[experimental] BaZrO3 (cubic, 298 K): standard entropy = 124.7 J/(mol K)